Values from experiment

formula	elastic constant C33 (lab-measured) [GPa]
Al0.91Sc0.09N (film, c-axis textured film)	326
Bi2Mn4O10 (mullite-type, 298 K)	257
In (bct, 429.7 K)	41.1
Ca5(PO4)3F (fluorapatite, 298 K)	180.5